Values from experiment

formula, source, microindentation hardness [kgf/mm²]
Ta2N (hexagonal), measured, 1220
"W (film, electrodeposited, fused fluoride bath)", measured, 360
Y3Si5, measured, 845
"ZrSi2 (100 g load, 293 K)", measured, 1030
W2B5 (hexagonal), measured, 2530
AuIn, measured, 190
"C (Fd-3m, diamond)", measured, 10600